Reported measurements

CaCr2O7(H2O)4.5 (from specific gravity) by measurement -> density 2.136 g/cm³
CaAl2Si7O18(H2O)7 (C2/m, stilbite) by measurement -> density 2.15 g/cm³
Si (whisker, given as specific gravity, 298 K) by measurement -> density 2.3 g/cm³
NbB2 (hexagonal) by measurement -> density 6.92 g/cm³
Co3(AsO4)2(H2O)8 (erythrite) by measurement -> density 3.12 g/cm³
Ca3Si2O7 (P21/c, rankinite, calculated from X-ray cell) by measurement -> density 3 g/cm³
C60 (fcc monomer) by measurement -> density 1.69 g/cm³
AlPO4(H2O)2 (variscite) by measurement -> density 2.59 g/cm³
Ca2Al(AlSi3O10)(OH)2 (prehnite, specific gravity) by measurement -> density 2.9 g/cm³
Th (initial density of shock-test samples) by measurement -> density 11.68 g/cm³
HfSi2 (Cmcm, C49) by measurement -> density 8.05 g/cm³
Mg2(UO2)(CO3)3(H2O)18 (P21/c, bayleyite, calculated from X-ray cell) by measurement -> density 2.06 g/cm³
MnCl2(H2O)2 (C2/m, 298 K) by measurement -> density 2.259 g/cm³
Sb2O5(H2O)4.3 (powder, crystalline antimonic acid (cubic)) by measurement -> density 4.27 g/cm³
MgSiO3 (Pbcn, protoenstatite, theoretical density) by measurement -> density 3.1 g/cm³
KAlSi3O8 (P-1, microcline) by measurement -> density 2.567 g/cm³
KCN (specific gravity) by measurement -> density 1.52 g/cm³
NH4BF4 by measurement -> density 1.85 g/cm³
Eu3B3N6 (trigonal, X-ray density) by measurement -> density 6.79 g/cm³
ZrSiO4 (I41/amd, zircon, high (undamaged) zircon) by measurement -> density 4.7 g/cm³
Al6Si2O13 (Pbam, powder, mullite, X-ray density, 298 K) by measurement -> density 3.17 g/cm³
Cu2ZnSiSe4 (orthorhombic wurtz-stannite, observed) by measurement -> density 5.22 g/cm³
VC (fcc) by measurement -> density 5.649 g/cm³
BaTiO3 (ceramic, theoretical full density) by measurement -> density 6.02 g/cm³
MnI2 by measurement -> density 5.04 g/cm³
Y2SiO5 (Ce-doped) by measurement -> density 4.45 g/cm³
Ba2Mn2Fe12O22 (Y-type, X-ray density) by measurement -> density 5.38 g/cm³
RhGe by measurement -> density 9.8 g/cm³
Sb (metallic) by measurement -> density 6.69 g/cm³
PbBi4S7 (monoclinic, calculated from lattice parameters, composition approximate) by measurement -> density 6.74 g/cm³
Li3PO4(H2O)12 (given as specific gravity) by measurement -> density 1.645 g/cm³
Pb5Sb4S11 (α, monoclinic, mineral boulangerite, directly measured) by measurement -> density 5.98 g/cm³